[experimental] Pt (at 579 nm): reflectance = 71.3 %
[experimental] Pd2Sb (Cmc21, at 589 nm, naldrettite, R1, in air): reflectance = 55.4 %
[experimental] TlCl (at 83000 nm, residual-ray band): reflectance = 74 %
[experimental] HgSb4S8 (C2/c, at 580 nm, livingstonite, R2, maximum for polarised light): reflectance = 39 %
[experimental] MnO(OH) (at 420 nm, manganite, maximum): reflectance = 25 %
[experimental] Sb: reflectance = 74.5 %
[experimental] CuS (P63/mmc, at 580 nm, covellite, polarised, R2 of the R1-R2 pair): reflectance = 19.3 %
[experimental] ZnCO3 (at 22000 nm, smithsonite, natural crystal, in the basal plane): reflectance = 3.7 %
[experimental] NiAs (P63/mmc, niccolite, green light, in the basal plane): reflectance = 48.9 %
[experimental] Ag (at 650 nm, solid piece): reflectance = 95.6 %
[experimental] Fe3O4 (Fd-3m, magnetite, green light): reflectance = 21 %
[experimental] NiTe2 (melonite, in air, lower value of bireflectance): reflectance = 57 %
[experimental] ZnO (at 10000 nm): reflectance = 8.1 %
[experimental] Al (at 400 nm, 25 deg incidence, bright metal surface, 298 K): reflectance = 93 %
[experimental] Te (polycrystal, at 486 nm, native tellurium, polished section, in air): reflectance = 63.46 %
[experimental] Bi (bismuth, white-light average, not a single wavelength): reflectance = 67 %
[experimental] Pb14Ag5Sb21S48 (P21/c, at 580 nm, fizélyite, R2, higher of two polarised reflectances): reflectance = 43.8 %
[experimental] Tl4Hg3Sb2As8S20 (at 580 nm, vrbaite, R2, higher of two polarised reflectances): reflectance = 30 %
[experimental] As4S (at 640 nm, duranusite, R2, higher of two polarisations): reflectance = 30 %
[experimental] Cu2O (cuprite, ore microscopy, visible light): reflectance = 27.1 %
[experimental] RuAsS (at 480 nm, ruarsite, natural mineral, polished section): reflectance = 43.4 %
[experimental] As4S5 (at 700 nm, uzonite, R2, polished section): reflectance = 18.8 %
[experimental] FeIn2S4 (at 545 nm, indite): reflectance = 29 %
[experimental] Ag3SbS3 (at 1000 nm, pyrargyrite, mean over grains, unpolarised light): reflectance = 24 %
[experimental] PbS (at 20000 nm, galena, natural crystal): reflectance = 34 %
[experimental] C (P63/mmc, at 540 nm, graphite, minimum): reflectance = 7 %
[experimental] Ni11As8 (P41212, at 640 nm, maucherite, R2, higher reflectance of anisotropic section): reflectance = 56 %
[experimental] Cu2Sb (P4/nmm, at 580 nm, cuprostibite, R2 of anisotropic polished section, natural mineral): reflectance = 44 %
[experimental] Fe3O4 (magnetite, white light (3050 K source), relative to pyrite 54.5%, 298 K): reflectance = 21.1 %
[experimental] Co0.52Al0.48 (Pm-3m, at 600 nm, CsCl structure, polished and annealed, hemispherical collection, 298 K): reflectance = 48.5 %
[experimental] HgSe (tiemannite, mean, green light, in air, natural mineral): reflectance = 30 %
[experimental] Cu3Se2 (P-421m, at 640 nm, umangite, R2 of bireflectance pair): reflectance = 16.8 %